Measured properties

Experiment gives LiNbO3 (z-cut, y-propagating waveguide, perpendicular to surface, for Ti, along c) a diffusion prefactor D0 of 1.5 cm²/s.
Experiments find that Cu0.84Al0.16 (for Al, 1073 K) has a diffusion prefactor D0 of 252 cm²/s.